Table 7. Band gap of some solids
Material	E_g (eV)
ZnSe0.5Te0.5	2.3
ZnGaTe₂	1.2